| compound | melting point [°C], experimental |
|---|---|
| Sr (Im-3m, bcc) | 769 |
| XeO2F2 (solid) | 31 |
| KNH2 (Fm-3m, fcc NaCl type) | 338 |
| LaCl3 | 848 |
| IBr | 40 |
| ZrS2 (hexagonal, approximate) | 1550 |
| Cs2HfCl6 | 826 |
| Bi2O3 (δ, cubic fluorite) | 825 |